Laboratory data

[measured] CoCl2 (CdCl2 type): density = 3.356 g/cm³